Table 1. Band-gap energy of some solids
Material	Eg (eV)
CsAgTeS3	2.4
Ag2SO3	3.31
AgIO4	1.69
AgF	2.8